{"formula": "TiOSO4 (298 K)", "source": "measured", "standard entropy [J/(mol K)]": 95.5}
{"formula": "W (Im-3m, bcc, 298 K)", "source": "measured", "standard entropy [J/(mol K)]": 33}
{"formula": "GdI3 (hexagonal)", "source": "measured", "standard entropy [J/(mol K)]": 218}
{"formula": "PbO (298 K)", "source": "measured", "standard entropy [J/(mol K)]": 65.27}